formula	resistivity (measured) [μΩ cm]
Fe0.052Ni0.948 (400 K)	16
Fe0.0524Ni0.9476 (300 K)	11
Cu0.683Ni0.317 (polycrystal, 400 K)	37
Mg0.991Al0.009 (polycrystal, 1 wt% Al, 300 K)	6.4
UGaNi (300 K)	470
Fe0.513Co0.487 (composition converted from nominal 50 wt% Co)	7
Os (1000 K)	37
CrB2 (hexagonal)	84
Ni (99% purity)	6.8
W0.951Re0.049 (powder-metallurgy alloy, composition converted from 5 wt% Re, 3000 K)	96
Al (ideal, residual resistivity subtracted, 273 K)	2.5
Tb (hexagonal, 298 K)	110
W (Im-3m, bcc, 1000 K)	24
Sn (ideal, residual resistivity subtracted, 295 K)	11
Au0.1880Pd0.8120 (400 K)	25
Er (hcp, approximate value)	86
Zr (α, 298 K)	45
Ce (fcc, 298 K)	74
Fe0.808Ni0.192 (400 K)	40
Ti0.898Sn0.102 (polycrystal, quenched from 1300 C, 77.3 K)	150
Zr (compact ductile metal, 1473 K)	126
Cu (annealed wire, 293 K)	1.7
YBa2Cu4O8 (negative temperature coefficient, along c, 300 K)	10000
WSi2 (film, approximate value)	70
Ni (film, electrodeposited)	6.8
Au0.98Zn0.02 (disordered solid solution)	4
Np (residual resistivity subtracted, 295 K)	118
Ti (P63/mmc, hcp, approximate, 293 K)	42
Mn (Fm-3m, γ, fcc, 293 K)	45
Os (P63/mmc, hcp, 293 K)	8.1
Zn (approximate conductivity, 293 K)	5.9
Fe (pore-free material)	10